Experimental results

formula, source, ordered moment [μB]
"Cr (Im-3m, bcc, antiferromagnetic, for Cr)", measured, 0.6